Ba5Ta4O15's energy gap is around 3.9 eV.

What is the energy gap of pentatantalum trisilicide (Ta5Si3)? It has none, as it is a metal.